According to lab measurements, RuSr2GdCu2O8 (ceramic, Ru-1212, triple perovskite) has a unit cell of c = 11.56 Å.